Values from experiment

Researchers measured As2S3 (orpiment) and found that its unit cell is a = 11.48 Å, b = 9.58 Å, c = 4.23 Å. Researchers measured BaB2O4 (R3c, β) and found that its unit cell is a = 12.532 Å, c = 12.717 Å. Researchers measured S4N4(SO3F)2 and found that its unit cell is a = 6.121 Å, b = 13.54 Å, c = 7.005 Å. When CaAl2Si2O8(H2O)4 (gismondine) is measured, the unit cell is c = 9.829 Å. Researchers measured PdSe2 (distorted pyrite-type orthorhombic) and found that its unit cell is c = 7.65 Å. When MgFe1.36Cr0.64O4 (ceramic) is measured, the unit cell is a = 8.38 Å. Researchers measured Cu2Pb2(SeO4)(SeO3)(OH)4 (schmiederite, monoclinic) and found that its unit cell is c = 9.396 Å. When Nb3Sn (Pm-3n, A15, stoichiometric composition) is measured, the unit cell is a = 5.289 Å.